Reported measurements

According to lab measurements, KCl (intrinsic, from sigma = A exp(-E/RT), for K, 673 to 973 K) has an activation energy of ionic conduction of 2.1509 eV.
In the laboratory, Ce0.79Mn0.01Gd0.2O2 (ceramic, bulk (grain) conduction, oxygen-deficient O2-delta, for O) shows an activation energy of ionic conduction of 0.86 eV.
In the laboratory, Zr0.84Y0.16O2 (from fit of sigma = A exp(-E/kT), for O) shows an activation energy of ionic conduction of 0.79 eV.
According to lab measurements, La0.8Sr0.2Ga0.88Mg0.1O3 (ceramic, Ga-deficient, oxygen-deficient, O3-delta, for O, 973 to 1173 K) has an activation energy of ionic conduction of 0.64 eV.
In the laboratory, (Li2S)80(P2S5)20 (amorphous, film, film by pulsed laser deposition, 3 um thick, for Li) shows an activation energy of ionic conduction of 0.39 eV.
According to lab measurements, (ZrO2)0.97(Y2O3)0.03 (for O, 673 to 773 K) has an activation energy of ionic conduction of 0.95 eV.
In the laboratory, Na2CuP1.5As0.5O7 (C2/c, ceramic, monoclinic, 88% dense, from ln(sigma T), for Na, 533 to 653 K) shows an activation energy of ionic conduction of 0.6 eV.
According to lab measurements, KBr (intrinsic, 773 to 998 K) has an activation energy of ionic conduction of 1.97 eV.